Reported measurements

[experimental] Pt (at 589.3 nm, 293 K): extinction coefficient = 3.54
[experimental] Bi (at 668 nm, bulk metal): extinction coefficient = 3.09
[experimental] PbS (at 1200 nm): extinction coefficient = 0.458
[experimental] Ni (at 488 nm): extinction coefficient = 2.87
[experimental] Al (at 124 nm): extinction coefficient = 1.178
[experimental] Mo (at 488 nm): extinction coefficient = 3.67
[experimental] Cu (at 365 nm, bulk sample): extinction coefficient = 2.071
[experimental] TiN0.6C0.4 (at 650 nm): extinction coefficient = 2.25
[experimental] Al0.4Ga0.6As (at 457.9 nm): extinction coefficient = 0.38
[experimental] K (film, at 404.7 nm, evaporated): extinction coefficient = 0.71
[experimental] In0.44Sn0.03O0.53 (amorphous, film, at 422 nm, 200 nm film, UV-assisted PLD): extinction coefficient = 0.018
[experimental] Ge2Sb2Te5 (film, at 780 nm, crystalline phase, 298 K): extinction coefficient = 3.2
[experimental] LiF (at 84.34 nm): extinction coefficient = 0.73
[experimental] Mo (at 4592 nm): extinction coefficient = 26.6
[experimental] Si3N4 (amorphous, at 275.5 nm): extinction coefficient = 0.00022
[experimental] Ir3Si5 (film, at 193.7 nm, polycrystalline film): extinction coefficient = 2.059